Q: What melting point has been measured for Mg (rounded to nearest 10 C)?
A: 650 °C.

Q: What melting point has been measured for YbIn2Se4 (congruent)?
A: 970 °C.

Q: What melting point has been measured for Mo3Si (Pm-3n, A15)?
A: 2020 °C.

Task: give the experimental result for MgCl2.
Answer: melting point 712 °C

Q: What melting point has been measured for Pt0.83Rh0.17 (nominal 10% Rh by weight)?
A: 1840 °C.

Task: give the experimental result for Fe(NO3)3(H2O)9.
Answer: melting point 47 °C

Task: give the experimental result for Mn11Si19 (tetragonal).
Answer: melting point 1140 °C

Q: What melting point has been measured for PbS (stoichiometric composition, total vapour pressure 0.3 atm)?
A: 1080 °C.

Q: What melting point has been measured for BeO (hexagonal)?
A: 2450 °C.

Q: What melting point has been measured for P2S5Br4?
A: 90 °C.

Task: give the experimental result for FeO (wustite).
Answer: melting point 1370 °C

Q: What melting point has been measured for CsGaCl4?
A: 420 °C.

Q: What melting point has been measured for SiO2 (α-cristobalite (high-temperature form))?
A: 1720 °C.

Task: give the experimental result for HfO2.
Answer: melting point 2900 °C

Task: give the experimental result for Na2SiO3(H2O)10 (congruent, hydrate).
Answer: melting point 37 °C

Q: What melting point has been measured for CrCl3(H2O)6 (violet isomer, [Cr(H2O)6]Cl3)?
A: 95 °C.

Task: give the experimental result for NpBr4 (monoclinic).
Answer: melting point 464 °C

Q: What melting point has been measured for Ni (fcc)?
A: 1450 °C.

Task: give the experimental result for U3Si5 (congruent).
Answer: melting point 1770 °C

Q: What melting point has been measured for Pt0.848Ir0.152 (composition converted from wt%)?
A: 1820 °C.

Task: give the experimental result for W2C (close-packed hexagonal).
Answer: melting point 2850 °C

Task: give the experimental result for TaC (cubic).
Answer: melting point 3800 °C

Task: give the experimental result for VSi2 (hexagonal).
Answer: melting point 1650 °C

Q: What melting point has been measured for Cr3C2?
A: 1810 °C.